Reported measurements

Experiment gives Cl2 (solid) a density of 2.1 g/cm³.

Experiment gives Ni2FeS4 (Fd-3m, violarite, calculated from cell constant and ideal composition) a density of 4.8 g/cm³.